Laboratory data

Measurements on FeS2 (pyrite, visible light, rounded comparison standard) yield a reflectance of 55 %. By experiment, one obtains for Hf (at 476.8 nm, in the basal plane) a reflectance of 56 %. By experiment, one obtains for SiC ((0001) face, at 700 nm, 298 K) a reflectance of 19.9 %. Measurements on Cu3AsS4 (at 546 nm, luzonite, in air, R1 (lower reflectance polarisation), natural mineral) yield a reflectance of 24.6 %.